ZnS (P63mc, wurtzite, 298 K) by measurement -> spin-orbit splitting of the valence band 0.086 eV